Laboratory data

MnPS3 (for Mn-S, 300 K) by measurement -> bond length 2.58 Å
VOSO4(H2O)5 (P21/c, short vanadyl V=O bond, for V-O) by measurement -> bond length 1.591 Å
MnO (Fm-3m, rock-salt, for Mn-O) by measurement -> bond length 2.24 Å
PrN (Fm-3m, NaCl type, for Pr-N) by measurement -> bond length 2.58 Å
I2O5 (shortest listed I-O bond, at I1, for I-O) by measurement -> bond length 1.76 Å
(Xe2F11)2NiF6 (average equatorial bond, for Xe-F) by measurement -> bond length 1.86 Å
Ag2S (acanthite, trigonal Ag site, second bond, for Ag-S) by measurement -> bond length 2.57 Å
Ir3Ge7 (Ir3Ge7 type, cI40, for Ir-Ge) by measurement -> bond length 2.52 Å
ZnCO3 (R-3c, calcite type, for Zn-O) by measurement -> bond length 2.111 Å
EuSi2 (I41/amd, α-ThSi2 type, high-pressure high-temperature synthesised form, for Si-Si) by measurement -> bond length 2.35 Å
CaPdF6 (R-3, LiSbF6 type, for Pd-F) by measurement -> bond length 1.89 Å
TlI (for Tl-I) by measurement -> bond length 3.34 Å
Li3AlN2 (Ia-3, fluorite-derived, mean over 4 neighbours, for Li-N) by measurement -> bond length 2.15 Å
BaSn0.65Pb2.35 (R-3m, BaPb3 type, shortest Ba contact, mixed Sn/Pb site, for Ba-(Sn,Pb)) by measurement -> bond length 3.6 Å
FNO (solid, for N-F, 128 K) by measurement -> bond length 1.65 Å
LiHF2 (F...F distance across hydrogen bond in HF2 ion, for F-F) by measurement -> bond length 2.27 Å
LiKPO3F(H2O) (P21/c, for P-F) by measurement -> bond length 1.589 Å
BeO (P63mc, bromellite, wurtzite, mean distance, approximate, for Be-O) by measurement -> bond length 1.65 Å
PFeCl8 (Pbcm, [PCl4][FeCl4], orthorhombic, for Fe-Cl) by measurement -> bond length 2.182 Å
Nd0.5Ca0.5MnO3 (charge-ordered, long bond in ab plane, for Mn-O, along [-110], 10 K) by measurement -> bond length 2.02 Å
Ge (P43212, γ-Ge, tetragonal, metastable, decompressed from β-Ge, for Ge-Ge) by measurement -> bond length 2.49 Å
FeSO4 (Cmcm, NiSO4 type, shortest metal-oxygen distance in octahedron, for Fe-O) by measurement -> bond length 2.023 Å
PbCl2 (for Pb-Cl) by measurement -> bond length 2.86 Å
K2IrCl6 (for Ir-Cl) by measurement -> bond length 2.307 Å